Pb was studied experimentally, and its heat of fusion equals 1.2 kcal/mol.
As measured, GeTe is found to have a heat of fusion of 11 kcal/mol.
Mg was studied experimentally, and its heat of fusion equals 2.1 kcal/mol.
Mn5Si3 was studied experimentally, and its heat of fusion equals 41 kcal/mol.
NH3 (solid) was studied experimentally, and its heat of fusion equals 1.4 kcal/mol.
H2SO4 was studied experimentally, and its heat of fusion equals 2.4 kcal/mol.
As measured, H2SO4 is found to have a heat of fusion of 2.6 kcal/mol.
SnO2 was studied experimentally, and its heat of fusion equals 11 kcal/mol.
PuBr3 was studied experimentally, and its heat of fusion equals 14 kcal/mol.
As measured, MgZn2 is found to have a heat of fusion of 10 kcal/mol.
As measured, ZrF4 is found to have a heat of fusion of 15 kcal/mol.
As measured, NaS is found to have a heat of fusion of 2.3 kcal/mol.
CrO3 was studied experimentally, and its heat of fusion equals 3.8 kcal/mol.
PbBr2 was studied experimentally, and its heat of fusion equals 4.5 kcal/mol.
Np(BH4)4 was studied experimentally, and its heat of fusion equals 6 kcal/mol.
As measured, P4O10 (I) is found to have a heat of fusion of 12 kcal/mol.
As measured, ICl (P21/c, α) is found to have a heat of fusion of 2.8 kcal/mol.
As measured, AuSn is found to have a heat of fusion of 5.9 kcal/mol.
As measured, NiCl2 is found to have a heat of fusion of 18 kcal/mol.
CoSi was studied experimentally, and its heat of fusion equals 17 kcal/mol.
As measured, CsNO3 (I) is found to have a heat of fusion of 3.2 kcal/mol.
HClO4 (solid) was studied experimentally, and its heat of fusion equals 1.7 kcal/mol.
UO2 was studied experimentally, and its heat of fusion equals 18 kcal/mol.
N2 (solid) was studied experimentally, and its heat of fusion equals 0.17 kcal/mol.